Values from experiment

[experimental] CoSb2 (P21/c, 300 K): density = 8.34 g/cm³
[experimental] CaSO4(H2O)2 (C2/c, gypsum, calculated from X-ray cell): density = 2.313 g/cm³
[experimental] MgSO4(H2O)7 (epsomite): density = 1.679 g/cm³
[experimental] K3Na(SO4)2 (glaserite): density = 2.65 g/cm³